Laboratory data

composition	Schottky barrier for electrons (experimental) [eV]
CdS (with Ti, 300 K)	0.84
Al2O3 (amorphous, film, ALD film on (100) Si, not crystallized, with Au)	4.1
ZnO ((0001) face, Zn-terminated, n-type, with Au)	1.07
GaP (with Cu)	1.34
SiO2 (amorphous, film, metal Fermi level to SiO2 conduction band edge, MOS structure, with Au)	4.1
GaSb (vacuum-cleaved surface, with Au, 298 K)	0.6
GaP (n-type; average where reported values spread, with Cu, 300 K)	1.2
SiC (P63mc, 6H, chemically cleaned surface, with Au)	1.4
Si (before irradiation, at 100 kHz, with Au)	0.86
GaAs (n-type, HCl:H2O cleaned, as-deposited contact, with Ni)	0.77
In0.1Ga0.9N (film, 6e+17 carriers per cm³, n-type, contact annealed at 500 C, with Ir)	0.8
GaAs ((100) face, n-type, 0.5 A Te interlayer, with Au)	0.87
GaAs ((111) face, approximate value, (111)B face, with NiMnSb)	0.8
GaAs ((111) face, n-type, CE surface, with Au, 300 K)	0.99
GaAs ((100) face, n-type, clean surface, with Mg)	0.66
CdS (n-type, with Ti)	0.84